Reported measurements

In the laboratory, CuCN shows a melting point of 473 °C.

In the laboratory, CaBr2 shows a melting point of 745 °C.

In the laboratory, CaNbCl7 (incongruent) shows a melting point of 204 °C.

According to lab measurements, YI3 has a melting point of 997 °C.

According to lab measurements, Y2O3 (ceramic, congruent) has a melting point of 2420 °C.

According to lab measurements, NiBe has a melting point of 1470 °C.

In the laboratory, RaBr2 shows a melting point of 728 °C.

In the laboratory, AgGaSe2 (I-42d, chalcopyrite) shows a melting point of 840 °C.

According to lab measurements, ZnSe (maximum melting point, under own vapour pressure) has a melting point of 1520 °C.

In the laboratory, Cu2Hg3GeS6 (incongruent) shows a melting point of 826 °C.

According to lab measurements, SOFCl has a melting point of -139.5 °C.

According to lab measurements, Ar (Fm-3m, fcc) has a melting point of -190 °C.

In the laboratory, NaSb (monoclinic) shows a melting point of 475 °C.

According to lab measurements, Mn3In (gamma-brass, incongruent, peritectic) has a melting point of 910 °C.

In the laboratory, P2S5Br4 shows a melting point of 90 °C.

In the laboratory, SO3 (lower-melting of two solid forms) shows a melting point of 33 °C.